[experimental] KBr (along [100], 300 K): breakdown field = 0.7 MV/cm
[experimental] GaAs (1e+17 carriers per cm³, n-type, donor doping 1e17 cm-3, 300 K): breakdown field = 0.6 MV/cm
[experimental] SiC (film, 5e+15 carriers per cm³, n-type epilayer, edge-terminated implanted pn-diode, 13 um layer, 1800 V, along c): breakdown field = 2.1 MV/cm
[experimental] Gd2O3 (Ia-3, film, Mn2O3 type, epitaxial (110) film 260 Å thick, on GaAs): breakdown field = 3 MV/cm